formula	bulk modulus (measured) [GPa]
BeSe (F-43m, zincblende)	92
Fe0.8Mg1.2SiO4 (Fd-3m, powder, ringwoodite (spinel), K' = 5.4)	183.1
SrF2 (220 K)	71.4
ZnTe (F-43m, zincblende)	51
(Mg1.54Li0.23Sc0.23)Si2O6 (Pna21, protopyroxene, P21cn, high-pressure phase, extrapolated to zero pressure)	111
Mg1.75SiH0.5O4 (hydrous wadsleyite, isothermal, K' fixed at 4)	153
GeO2 (quartz structure, isothermal)	34.3
Ge (Fd-3m, diamond, isothermal)	80
Si (R-3, Si-XII (r8), pressure derivative fixed at 5)	108
NaI (Fm-3m, rock salt, adiabatic, 298 K)	16.22
LiCl	29.3
MgSiO3 (polycrystal, enstatite, adiabatic, polycrystalline average, 298 K)	108